Measured properties

Measurements on Ag (for Ag, 939 K) yield a diffusion coefficient of 2.45e-11 cm²/s. Measurements on Cu2S (α, for Cu, 503 K) yield a diffusion coefficient of 1.85e-06 cm²/s. Measurements on ZrNaH(PO4)2(H2O) (self-diffusion in ion exchanger, for Na, 324 K) yield a diffusion coefficient of 1.9e-13 cm²/s. By experiment, one obtains for SiO2 (amorphous, vitreous silica, for B, 1273 K) a diffusion coefficient of 1e-17 cm²/s. By experiment, one obtains for Ti0.71V0.29 (polycrystal, β, about 400 wt ppm H, elastic stress reversal ±440 MPa, for H, 360 K) a diffusion coefficient of 1e-06 cm²/s. Measurements on Fe (for H, 298 K) yield a diffusion coefficient of 8.3e-05 cm²/s. Measurements on GaAs (at Zn concentration 1.6e20 cm-3, elemental Zn source, for Zn, 1073 K) yield a diffusion coefficient of 3e-09 cm²/s. By experiment, one obtains for GaAs (Be-doped, p-type, 3e18 cm-3 holes as grown, for Ga, 1228 K) a diffusion coefficient of 8.28e-17 cm²/s. By experiment, one obtains for Mn0.197Ni0.803 (intrinsic (partial) coefficient, for Ni, 1223 K) a diffusion coefficient of 4.83e-11 cm²/s. By experiment, one obtains for PbI2 (for Pb, 387 K) a diffusion coefficient of 7.3e-17 cm²/s. By experiment, one obtains for Li3Mo6S8 (Chevrel phase, for Li, 300 K) a diffusion coefficient of 1.4e-09 cm²/s. By experiment, one obtains for WO3 (film, chemical diffusion coefficient, for Li) a diffusion coefficient of 1.6e-12 cm²/s. Measurements on LiMnPO4 (film, olivine, chemical diffusion coefficient, PLD film cathode, for Li) yield a diffusion coefficient of 3e-17 cm²/s. By experiment, one obtains for Li5Sn2 (chemical diffusion coefficient (not self-diffusion), maximum within phase's composition range, for Li, 688 K) a diffusion coefficient of 5.9e-05 cm²/s. Measurements on La0.92MnO3 (film, oxygen tracer diffusion, for O, 1273 K) yield a diffusion coefficient of 2.45e-13 cm²/s. Measurements on Fe (Fm-3m, γ, dilute solid solution, for W, 1373 K) yield a diffusion coefficient of 3.9e-12 cm²/s.